Experimental results

Cs3AsGeSe5 (monoclinic, calculated from X-ray cell) was studied experimentally, and its density equals 4.3 g/cm³.

Be3Al2Si6O18 (beryl, specific gravity of mineral) was studied experimentally, and its density equals 2.6 g/cm³.

Na6B18Se17 (C2/c, x-ray density, 293 K) was studied experimentally, and its density equals 3.3 g/cm³.

V (listed as specific gravity) was studied experimentally, and its density equals 6 g/cm³.

As measured, SrCl2(H2O)2 (C2/c, monoclinic) is found to have a density of 2.7 g/cm³.

BaI2 (Eu-doped) was studied experimentally, and its density equals 5.1 g/cm³.

Ca3SiO5 (R3m, rhombohedral) was studied experimentally, and its density equals 3.2 g/cm³.

KMg(SO4)Cl(H2O)3 (kainite, specific gravity of mineral, 298 K) was studied experimentally, and its density equals 2.1 g/cm³.

As measured, BaSO4 (barytes, approximate specific gravity of mineral) is found to have a density of 4.5 g/cm³.

As measured, Tl5Te3 (I4/mcm, Cr5B3 type, X-ray density) is found to have a density of 9.3 g/cm³.

As measured, Be3Al2(SiO3)6 (hexagonal) is found to have a density of 2.6 g/cm³.

As measured, Ca4Si6O15(OH)2(H2O)5 (Cm, tobermorite-11A, X-ray density) is found to have a density of 2.5 g/cm³.